Laboratory data

According to lab measurements, NbC0.984 has a superconducting temperature of 9.8 K.